[measured] AgCl: melting point = 445 °C
[measured] Ce: melting point = 805 °C
[measured] ThBe13 (approximate): melting point = 1930 °C
[measured] TeF6 (triple point, under own vapour pressure): melting point = -37.8 °C